Reported measurements

Sr7Al12O25 (300 K) was studied experimentally, and its unit cell equals a = 17.91 Å, c = 7.16 Å.

As measured, Na15.15Ca0.6Al16.33Si31.65O96(H2O)16 (I41/acd, analcime) is found to have a unit cell of a = 13.721 Å, c = 13.735 Å.

Fe41Ni41Si5B13 (polycrystal, fcc, rapidly pressure-solidified, mostly single phase, trace second phase possible) was studied experimentally, and its unit cell equals a = 3.568 Å.

Na5Al3(AsO3(OH))4(AsO2(OH)2)2(SO4)2(H2O)4 (juansilvaite) was studied experimentally, and its unit cell equals a = 18.177 Å, b = 8.629 Å, c = 18.514 Å.

TiO1.25 (Fm-3m, B1 (NaCl)) was studied experimentally, and its unit cell equals a = 4.169 Å.

As measured, Sr(Cr0.5Sb0.5)O3 ((NH4)3FeF6 type) is found to have a unit cell of a = 7.862 Å.

As measured, Cu3ErS3 (P-3, trigonal) is found to have a unit cell of a = 3.874 Å, c = 6.332 Å.

As measured, ZrO2 (P42/nmc, film, tetragonal, second tetragonal phase in plasma-sprayed ZrO2-Y2O3 coating, may contain Y) is found to have a unit cell of a = 3.606 Å, c = 5.18 Å.